By experiment, one obtains for K2MnF4 (tetragonal) a unit cell of a = 4.171 Å, c = 13.259 Å.
By experiment, one obtains for TiC (Fm-3m, NaCl type, 298 K) a unit cell of a = 4.327 Å.
By experiment, one obtains for Mg2Zr5O12 (R-3, powder, δ (M7O12 type), rhombohedral, quenched from the melt, hexagonal axes) a unit cell of a = 9.445 Å, c = 8.745 Å.
Measurements on Ca3Zn3(TeO6)2 (Ia-3d, yafsoanite) yield a unit cell of a = 12.632 Å.
Measurements on V4AlC2.7 (413 MAX phase) yield a unit cell of a = 2.93 Å, c = 22.74 Å.
Measurements on V0.4Nb0.6C yield a unit cell of a = 4.337 Å.
By experiment, one obtains for Bi24O31Br10 a unit cell of a = 10.13 Å, b = 4.008 Å, c = 29.97 Å.
Measurements on Y0.27Al1.60Si10.00O1.88N14.12 (α-sialon (α-Si3N4 type), trigonal) yield a unit cell of a = 7.794 Å, c = 5.677 Å.
Measurements on YFe9.3Cr2.7 (I4/mmm, ThMn12 type) yield a unit cell of a = 8.463 Å, c = 4.739 Å.
By experiment, one obtains for EuSc2S4 (CaFe2O4 type) a unit cell of a = 11.632 Å, b = 13.798 Å, c = 3.838 Å.
By experiment, one obtains for Zr3Hg (Pm-3n, β-W type) a unit cell of a = 5.558 Å.
By experiment, one obtains for Ti0.725Rh0.275 (Im-3m, β-Ti, annealed at 1100 C) a unit cell of a = 3.157 Å.
By experiment, one obtains for Mn5Si3 (P63/mcm, Mn5Si3 type) a unit cell of a = 6.91 Å, c = 4.814 Å.
By experiment, one obtains for GaAs (F-43m, zincblende, 298 K) a unit cell of a = 5.65 Å.
Measurements on LaTaO4 (powder, orthorhombic high-temperature, A21am axis setting, 573 K) yield a unit cell of a = 5.664 Å, b = 14.641 Å, c = 3.946 Å.
Measurements on MnSi (cP8) yield a unit cell of a = 4.56 Å.
Measurements on AgZnF3 (Pm-3m, cubic perovskite) yield a unit cell of a = 3.972 Å.
Measurements on Ba3NdRu2O9 (P63/mmc, hexagonal BaTiO3 type) yield a unit cell of a = 5.928 Å, c = 14.74 Å.
By experiment, one obtains for Ca10(VO4)6Cl2 (P63/m, apatite) a unit cell of a = 10.13 Å.
Measurements on Sr(Mg0.5Re0.5)O3 (tetragonal perovskite) yield a unit cell of a = 7.88 Å, c = 7.94 Å.
Measurements on SmCo2B2 (I4/mmm, 298 K) yield a unit cell of a = 3.581 Å.
Measurements on TiC (Fm-3m, NaCl type, 298 K) yield a unit cell of a = 4.326 Å.
Measurements on KMg3AlSi3O10(OH)2 (phlogopite 2M) yield a unit cell of a = 5.347 Å, b = 9.227 Å, c = 20.252 Å.
By experiment, one obtains for Be12Mo (tetragonal) a unit cell of a = 7.286 Å, c = 4.243 Å.